Laboratory data

As measured, CaF2 ((111) face, in vacuum or inert atmosphere, 298 K) is found to have a surface energy of 0.45 J/m². As measured, CaF2 ((111) face, in liquid nitrogen, 77 K) is found to have a surface energy of 0.45 J/m². As measured, MgO (solid-vapour) is found to have a surface energy of 1.2 J/m². As measured, CaSO4(H2O)2 ((010) face, gypsum, in air) is found to have a surface energy of 0.36 J/m². MgO (Fm-3m, (001) face, rock-salt) was studied experimentally, and its surface energy equals 1.1 J/m². CaF2 ((111) face, fluorite, 78 K) was studied experimentally, and its surface energy equals 0.45 J/m². As measured, ZnTe ((110) face, fracture energy) is found to have a surface energy of 0.56 J/m². MgO ((001) face, extrapolated to 0 K, 0 K) was studied experimentally, and its surface energy equals 1 J/m². CaCO3 (experimental) was studied experimentally, and its surface energy equals 0.23 J/m². As measured, MgO ((001) face, extrapolated to 0 K, 0 K) is found to have a surface energy of 1.2 J/m². As measured, Si ((111) face, low temperature) is found to have a surface energy of 1.2 J/m². CaCO3 (R-3c, calcite, cleavage plane, in liquid N2, 77 K) was studied experimentally, and its surface energy equals 0.23 J/m². As measured, MgO ((100) face, cleaved in vacuum, approximate value) is found to have a surface energy of 1.2 J/m².